Experimental results

| formula | refractive index, lab-measured |
|---|---|
| Al2SiO5 (Pnnm, at 589 nm, andalusite, mean over optical directions) | 1.638 |
| Bi2OPO4OH (at 589 nm, least principal value) | 2.05 |
| KAlSiO4 (at 589 nm, kaliophilite) | 1.532 |
| K0.6Li0.4NbO3 (in the basal plane) | 2.277 |
| BaSi2O4(OH)2(H2O)2 (at 589 nm, krauskopfite, single value) | 1.587 |
| Ge | 4 |
| Ca5Si6O17(H2O) (at 589 nm, tobermorite, greatest principal value) | 1.605 |
| Au (at 10000 nm) | 7.6 |
| S (at 589 nm, orthorhombic, greatest principal value) | 2.241 |
| InAs (zincblende, 298 K) | 3.52 |
| PbU4O13(H2O)4 (at 589 nm, fourmarierite, middle principal value) | 1.885 |
| BaTiO3 (above Curie temperature, 408 to 433 K) | 2.4 |